Researchers measured Pb16Sb18S43 (calculated from X-ray cell) and found that its density is 5.72 g/cm³.